compound, source, unit cell
"MnAu (B2, tetragonally deformed)", lab-measured, "a = 3.28 Å, c = 3.14 Å"